NH4Cl (CsCl type, intrinsic, for H) | measured | activation energy of ionic conduction 27 kcal/mol
KH2PO4 (near room temperature, below intrinsic range, for H) | measured | activation energy of ionic conduction 13 kcal/mol
KH2PO4 (for H, along a) | measured | activation energy of ionic conduction 16 kcal/mol
Zr0.84Ca0.16O1.84 (Fm-3m, ceramic, fluorite, for O, 873 to 1573 K) | measured | activation energy of ionic conduction 31 kcal/mol
AgAl11O17 (β-alumina, Ag-exchanged β-alumina, ideal formula given, for Ag, 296 to 1073 K) | measured | activation energy of ionic conduction 4 kcal/mol
Zr0.92Yb0.16O2.08 (ZrO2 + 8 mol% Yb2O3, for O) | measured | activation energy of ionic conduction 17 kcal/mol
CuTeCl (for Cu, 298 K) | measured | activation energy of ionic conduction 8.4 kcal/mol
Zr0.84Ca0.16O1.84 (ceramic, sintered 2 h 1600 C, for O, 873 to 1523 K) | measured | activation energy of ionic conduction 29 kcal/mol
RbTa2O5F (ceramic, pyrochlore-related, for Rb, 573 to 973 K) | measured | activation energy of ionic conduction 16 kcal/mol